Reported measurements

| compound | Néel temperature [K], measured |
|---|---|
| Tb (P63/mmc, hcp, bulk value) | 228 |
| K2MnF4 | 42 |
| CsCoBr3 (upper of two transitions) | 28 |
| ErFeO3 (perovskite, Fe sublattice ordering, slightly canted) | 641 |
| MgMn2O4 (spinel) | 49 |
| PuH2 (approximate; antiferromagnetism probable) | 30 |
| Sr3Ir2O7 (antiferromagnet, onset of weak ferromagnetism) | 285 |
| Cr3B7O13Br | 50 |
| Sr2CoReO6 | 65 |
| Dy1.2Mo6S8 | 0.4 |
| CsCoCl3 (upper of two magnetic transitions) | 20.82 |
| CoO (rock-salt) | 293 |
| DyCu4Al8 | 17 |
| MnS (fcc) | 165 |
| GdBa2Cu3O7 (polycrystal, 123 structure, oxygen content 7-δ) | 2.2 |
| Nd (P63/mmc, α, dhcp, cubic sites) | 7.5 |
| Nd0.5Sr0.5MnO3 (perovskite, ferromagnetic to charge-ordered antiferromagnetic transition) | 150 |
| HgBa2Ca4Cu5O12 (Hg-1245, approximate, underdoped inner CuO2 planes only, O12+delta) | 60 |
| Fe1.14Te (simultaneous structural transition from tetragonal) | 65 |
| NiCl2 (hexagonal layer, weighted mean of several measurement methods) | 50 |
| Ga1.2Fe0.8O3 | 210 |
| Sm3Ga5O12 (garnet) | 0.967 |
| CeRhIn5 (helical order, ambient pressure) | 3.8 |
| Cr5S6 (ferrimagnetic above, up to 305 K) | 165 |